For EuCdGeS₄, the forbidden gap is 2.5 eV. For Cd₁₂Ge₁₇B₈O₅₈, the forbidden gap is 4.27 eV. CdMo₆S₈ is a metal (Eg = 0 eV). How wide is the forbidden gap in Cs₂Cd₃Te₄? It's around 2.45 eV.